Laboratory data

## Pb5(PO4)3Cl
Lab-measured results
static permittivity: 47.5

## Sr0.5Ba0.5Nb2O6 (tungsten bronze type, at 1 kHz)
Lab-measured results
static permittivity: 400

## Al2O3 (ceramic, at 1 kHz, vitreous (dense) 99.5% alumina, 298 K)
Lab-measured results
static permittivity: 10

## PbNb2O6 (ceramic, poled ceramic, depends on exact composition)
Lab-measured results
static permittivity: 225

## AlN (P63mc, ceramic, wurtzite, hot-pressed, at 8.5 GHz, 300 K)
Lab-measured results
static permittivity: 8.5

## HfO2 (film, monoclinic)
Lab-measured results
static permittivity: 19

## BaTiO3 (tetragonal, constant stress, engineered neutral domains, domain size 6 um, along [111], 298 K)
Lab-measured results
static permittivity: 2679

## Ba(Zn0.3167Nb0.6333Zr0.05)O3 (Pm-3m, ceramic, disordered cubic perovskite, microwave frequency)
Lab-measured results
static permittivity: 42

## TeO2 (paratellurite, unclamped (constant stress), along c)
Lab-measured results
static permittivity: 24.7

## BaSnO3 (Pm-3m, film, cubic perovskite, heteroepitaxial on Nb-doped SrTiO3, 1 kHz to 1 MHz)
Lab-measured results
static permittivity: 14.8

## K0.53Na0.47NbO3 (flux grown)
Lab-measured results
static permittivity: 600

## ZnTe (F-43m, zincblende, unclamped)
Lab-measured results
static permittivity: 10.1

## SiC (6H, along c, 300 K)
Lab-measured results
static permittivity: 10.09

## BaTiO3 (tetragonal, low field, 298 K)
Lab-measured results
static permittivity: 1400

## Al2O3 (ceramic, at 100 MHz, 96-99.5% alumina)
Lab-measured results
static permittivity: 9.6

## ZnAl2O4 (Fd-3m, ceramic, spinel, microwave frequency, sintered at 1425 C, annealed at 1000 C)
Lab-measured results
static permittivity: 8.5